Experiment gives Na2Si8O17(H2O)9 (octosilicate, synthetic) a unit cell of a = 7.345 Å.
Experiments find that Gd3Mg2GaGe2O12 (Ia-3d, garnet) has a unit cell of a = 12.425 Å.